compound & method & refractive index \\
\hline
SiO2 (at 589 nm, low-tridymite, synthetic, greatest principal value) & experiment & 1.474 \\
Mn3Al2(SiO4)3 (at 589 nm, spessartine, natural mineral) & experiment & 1.7991 \\
ZnS (F-43m, at 450 nm, β, 298 K) & experiment & 2.4709 \\
YLiF4 (at 1060 nm, tetragonal, in the basal plane) & experiment & 1.448 \\
CaF2 (at 435 nm, Eu-activated scintillator) & experiment & 1.44 \\
CaF2 (mean index, rounded) & experiment & 1.4 \\
Rb2Mn(SO4)2(H2O)6 (at 718 nm, greatest principal value) & experiment & 1.487 \\
TiO2 (I41/amd, at 589.3 nm, anatase, 293 K) & experiment & 2.55 \\
Na3CaPSiO7 (P2/c, at 589 nm, clinophosinaite, least principal value) & experiment & 1.557 \\
Ca2Mg(B(OH)4)2(CO3)2(H2O)4 (P21/c, at 589 nm, carboborite, greatest principal value) & experiment & 1.569 \\
CuInSe2 (at 1400 nm, chalcopyrite, 300 K) & experiment & 2.7 \\
CaHBO3 (at 589 nm, greatest principal value) & experiment & 1.658 \\